Measurements on CaAl2Si2O8 (ceramic, microwave frequency) yield a static permittivity of 7.4. Measurements on BeO (P63mc, wurtzite, clamped, along c) yield a static permittivity of 7.66. By experiment, one obtains for AlAs a static permittivity of 10.6. Measurements on BaTiO3 (ceramic, tetragonal, 298 K) yield a static permittivity of 1600. Measurements on NaAlSi2O6(H2O) (analcime) yield a static permittivity of 5.8. Measurements on SrLa2Mg2W2O12 (ceramic, microwave frequency) yield a static permittivity of 22. By experiment, one obtains for Gd0.3Ga0.1O0.6 (film, stack on GaAs including 1 nm Ga2O3 template layer) a static permittivity of 20.8. Measurements on GeSe (along a, 298 K) yield a static permittivity of 21.9. By experiment, one obtains for Ca0.65La0.35Ti0.65Ga0.35O3 (ceramic, microwave) a static permittivity of 48. Measurements on CaSO4(H2O)2 (gypsum, smaller in-plane principal value, along principal axis in ac plane, perpendicular to the 102.5 deg axis) yield a static permittivity of 5.04. Measurements on PbTe (Fm-3m, rock salt, 300 K) yield a static permittivity of 500. By experiment, one obtains for ZnO (P63mc, film, wurtzite, typical value, (001)-textured film, along c) a static permittivity of 10.9.